Values from experiment

compound, source, resistivity [μΩ cm]
"MnSi (P213, B20, typical value)", measured, 200
"Fe (typical value, 298 K)", measured, 9.7
"Nb0.75Ti0.25 (polycrystal, annealed 1000 C, water quenched, 300 K)", measured, 35
"Ni0.77Fe0.23 (Permalloy, nominal 78 Ni/22 Fe by weight)", measured, 16
"Fe (printed as conductivity, 293 K)", measured, 9.7
"Cu (pure, annealed, 293 K)", measured, 1.7
Cu0.9025Zn0.0975 (300 K), measured, 3.9
"C (graphite, pyrolytic graphite/HOPG, along c)", measured, 40000
Fe (273 K), measured, 9
PtCo, measured, 30
"ZrBe13 (ceramic, 298 K)", measured, 16
"Ce (Fm-3m, fcc, 298 K)", measured, 75